Experimental results

Y2Ba4Cu7O15 | experimental | unit cell a = 3.851 Å, b = 3.869 Å, c = 50.29 Å
TmN (Fm-3m, NaCl type) | experimental | unit cell a = 4.809 Å